Values from experiment

Mg3B7O13Cl (at 589 nm, boracite) by measurement -> birefringence 0.011